Table 5. Band gap of some solids
Material	Eg (eV)
Ca₂Sn	0.9
Ba₈Sn₄S₁₅	2.31
K₂BaSnS₄	3.09
Cs₂Sn₂S₆	2.44